Reported measurements

composition, source, standard entropy [J/(mol K)]
"Rb (cubic, 298 K)", measured, 77
TiO (298 K), measured, 34.76
Se (298 K), measured, 41.97
"MgFe2O4 (α, cubic)", measured, 124
"NaAlSiO4 (nepheline, 298 K)", measured, 124.2
"Fe3C (α, 298 K)", measured, 101.3
SiC (298 K), measured, 16.54
"Mn5Si3 (hexagonal, 298 K)", measured, 238.5
Ba (298 K), measured, 63
"Sb (trigonal, 298 K)", measured, 46
SeCl4 (298 K), measured, 194.56
Hg2Br2 (298 K), measured, 218.75
"Mg2Si (Fm-3m, C1, 298 K)", measured, 75.77
V2O3 (298 K), measured, 98.3
UO2(NO3)2(H2O)2 (298.15 K), measured, 327.5
"UO3 (orthorhombic, 298 K)", measured, 96.11
"TiCr2 (cubic, 298 K)", measured, 86.5
"As2O3 (clauderite, 298 K)", measured, 117
CdS (298 K), measured, 69.04
CsNO3 (298 K), measured, 155.2
ZnCl2 (298 K), measured, 108.37
"P (yellow (white), 298 K)", measured, 41
KClO4 (298 K), measured, 151
Ca3N2 (298 K), measured, 108
InBr (298 K), measured, 113.9
Th (298 K), measured, 54
"CaCl2 (Pnnm, orthorhombic C35, 298 K)", measured, 113.8
CdTiO3 (298 K), measured, 105.02
SrBr2, measured, 143.4
"SnI4 (Pa-3, 298.15 K)", measured, 282.7
TeBr4 (298.15 K), measured, 257.85
"Fe0.945O (cubic, 298 K)", measured, 60.1